Experimental results

compound & method & monoclinic angle β [°] \\
\hline
LaS2 (monoclinic) & experiment & 90 \\
Li2In(PO4)(HPO4) (monoclinic) & experiment & 103.47 \\
InTeBr (monoclinic) & experiment & 117.61 \\
Na2ZnGe2S6 (monoclinic) & experiment & 99.959 \\
CaCO3(H2O)6 (ikaite) & experiment & 110.53 \\
Li2VPO4F (monoclinic) & experiment & 116.77 \\
Cu2Mg2(OH)6(CO3)(H2O)2 (callaghanite) & experiment & 107.3 \\
NaIn(WO4)2 (wolframite type) & experiment & 91.2 \\
La2Cl3 (powder, Gd2Cl3 type) & experiment & 119.14 \\
Na2Mg(SO4)2(H2O)4 (bloedite) & experiment & 100.65 \\
KH2P & experiment & 120.5 \\
CaAl2Si4O12(H2O)4 (laumontite) & experiment & 112.01 \\
(PbS)1.12VS2 (monoclinic misfit layer, PbS sublattice) & experiment & 94.76 \\
CaMgSiO4 (monticellite, chromium-doped) & experiment & 90.3 \\
Zn(OH)Cl (α, α-Cu(OH)Cl type) & experiment & 108.95 \\
NaSbBrF3(H2O) & experiment & 91.88 \\